Values from experiment

composition, source, activation energy of diffusion [kJ/mol]
"Fe (Fm-3m, fcc (gamma), for C)", lab-measured, 142
"Nb (for O, 303 to 1773 K)", lab-measured, 107